{"formula": "Y3Al5O12 (Ia-3d, garnet, 1573 K)", "source": "experimental", "Vickers hardness [kgf/mm²]": 850}